Values from experiment

- Al2O3 (P-4m2, γ', tetragonal spinel superstructure): unit cell (measured) a = 5.611 Å, c = 24.45 Å